## RbIO3
Lab-measured results
melting point: 843 K

## Na2SO4
Lab-measured results
melting point: 1163 K